In the laboratory, Pt (crystal-vapor, generally at elevated temperature) shows a mean surface energy of 3 J/m².

According to lab measurements, Ag (1173 K) has a mean surface energy of 1.1 J/m².